Measured properties

Al2SiO5 (Pnnm, andalusite, isothermal, K' fixed at 4) by measurement -> bulk modulus 151 GPa
Al2SiO5 (sillimanite, adiabatic, isotropic average, 298 K) by measurement -> bulk modulus 170.8 GPa